Measured properties

compound	resistivity (experimental) [μΩ cm]
MoSi2 (film, silicide film formed at 1000 C)	100
ZrN (298 K)	21.1
Cu0.938Pd0.062 (90 wt% Cu, 293 K)	7.03
C (graphite, pyrolytic, annealed 1 h at 3500 °C or above, in the basal plane, 77 K)	24